Going from AgGaSnSe₄ to CdGa₂S₂Se₂, the gap rises from 1.7 eV to 2.67 eV.